Measured properties

composition	unit cell (measured)
VC0.47 (β-V2C, hcp (L'3), vanadium-rich phase limit)	a = 2.885 Å, c = 4.571 Å
CdSe (hexagonal, point group 6mm)	c = 7.011 Å
Eu3S4 (I-43d, Th3P4 type)	a = 8.527 Å
Tm6Co7Ga21 (Ho6Co7Ga21 type)	a = 16.611 Å, c = 4.107 Å
Cr (99.4% Cr, 0.5% O, 288 K)	a = 2.884 Å
HgBa2CaCu2O6 (P4/mmm, tetragonal, oxygen content 6+delta)	a = 3.859 Å, c = 12.657 Å
FeOCl	b = 7.92 Å
Na4PuO5 (I4/m, β)	a = 7.449 Å, c = 4.59 Å
(LaAlO3)0.3(Sr2AlTaO6)0.7 (substrate, simple perovskite cell)	a = 3.87 Å
LiSiON (β, monoclinic)	a = 9.19 Å, b = 4.779 Å, c = 5.428 Å
SnS2 (vapor transport, 5% excess sulfur)	a = 3.652 Å, c = 5.902 Å
SiO2 (α-tridymite, orthorhombic, pseudo-hexagonal)	a = 9.88 Å, b = 17.1 Å, c = 16.3 Å
MnSb (pyrrhotite type)	a = 4.13 Å, c = 5.79 Å
ZrNCl0.7 (β, approximate, surface lattice spacing on cleaved ab-plane, 4.9 K)	a = 3.6 Å
NaCd2Si3O8(OH) (pectolite type, triclinic, hydrothermally synthesized)	a = 7.847 Å, b = 6.98 Å, c = 6.92 Å
Pd5As (monoclinic)	a = 5.52 Å, b = 7.739 Å, c = 8.426 Å